formula	Young's modulus (measured) [GPa]
ZnSe	69
SnSe (α)	39
S	18
Cu (oxygen-free, as rolled)	121
Sm (rhombohedral, as-cast metal)	55
Al (polycrystal, random grain orientation)	70
W (wire)	405
NiAl (Pm-3m, B2, along [001], 298 K)	88
Zn (along c, 293 K)	35
Co0.4989Al0.4989 (Pm-3m, polycrystal, B2, 998 K)	241
Al2O3 (continuous FP alumina fiber)	380
Mo2BC	460
Ni (polycrystal, magnetically saturated, quasi-isotropic, 313 K)	231
Li0.33La0.57TiO3	200
AlN (film, RF magnetron sputtered film, nanoindentation)	180
Ti (commercially pure, 298 K)	107